Values from experiment

MgI2 (hexagonal) was studied experimentally, and its melting point equals 634 °C. As measured, Si (cubic) is found to have a melting point of 1415 °C. Pt0.826Rh0.174 (thermocouple alloy, 10 wt% Rh) was studied experimentally, and its melting point equals 1830 °C. Tl2O (rhombohedral) was studied experimentally, and its melting point equals 596 °C. As measured, SiO2 (α-tridymite (high-temperature form), metastable melting of superheated crystal) is found to have a melting point of 1670 °C. Er (hcp) was studied experimentally, and its melting point equals 1529 °C. As measured, Na5V3F14 is found to have a melting point of 810 °C. Li2TeCl2O2 was studied experimentally, and its melting point equals 565 °C. I2 (orthorhombic) was studied experimentally, and its melting point equals 113.5 °C. As measured, SnCl4 is found to have a melting point of -30 °C. MoF6 was studied experimentally, and its melting point equals 17 °C. As measured, Tc is found to have a melting point of 2173 °C. As measured, MgSiO3 (clinoenstatite) is found to have a melting point of 1554 °C. GaCl2 (orthorhombic) was studied experimentally, and its melting point equals 172.4 °C. NaMnO4(H2O) (congruent melting of hydrate) was studied experimentally, and its melting point equals 68.7 °C. As measured, Pt0.947W0.053 (solidus) is found to have a melting point of 1840 °C. Ca2Al2SiO7 (tetragonal) was studied experimentally, and its melting point equals 1590 °C. Co was studied experimentally, and its melting point equals 1494 °C. AgSbS2 was studied experimentally, and its melting point equals 512 °C. Cr2N (hexagonal) was studied experimentally, and its melting point equals 1650 °C. Pt2Si (high-temperature phase) was studied experimentally, and its melting point equals 1100 °C. As measured, Ag2Te (hessite) is found to have a melting point of 955 °C. As measured, As (triple point) is found to have a melting point of 817 °C. As measured, SiC (zincblende) is found to have a melting point of 2800 °C. As measured, ZnI2 (ZnCl2 type) is found to have a melting point of 446 °C. As measured, SiI4 (SnI4 type) is found to have a melting point of 123 °C. LaBr3 (hexagonal) was studied experimentally, and its melting point equals 789 °C. Bi25FeO39 (sillenite, incongruent (peritectic), approximate) was studied experimentally, and its melting point equals 790 °C. As measured, N2H5Br (solid) is found to have a melting point of 86.5 °C. Ta2Si (tetragonal) was studied experimentally, and its melting point equals 2450 °C. Zr2Al3 (incongruent) was studied experimentally, and its melting point equals 1595 °C. As measured, NH3OHCl (solid) is found to have a melting point of 157 °C.